RuGa₂ is a narrow-gap material whose band gap is 0.42 eV.

For Ru₂Ge₃ (high-temperature), $E_g$ = 0.34 eV.